Values from experiment

Ho2O3 (Ia-3, polycrystal, Mn2O3 type, 298 K) | lab-measured | longitudinal speed of sound 5.1 km/s
NaF (along [111]) | lab-measured | longitudinal speed of sound 5.5 km/s
BaO (Fm-3m, polycrystal, rock salt) | lab-measured | longitudinal speed of sound 4.2 km/s
SrO (Hill average of single-crystal elastic constants, 160 K) | lab-measured | longitudinal speed of sound 5.8 km/s
NiO (293 K) | lab-measured | longitudinal speed of sound 6.6 km/s
NH4H2PO4 (along [100]) | lab-measured | longitudinal speed of sound 6.2 km/s
KCl | lab-measured | longitudinal speed of sound 4.1 km/s
Al2O3 (R-3c, polycrystal, α-corundum structure, bulk density 3.972 g/cm3) | lab-measured | longitudinal speed of sound 11 km/s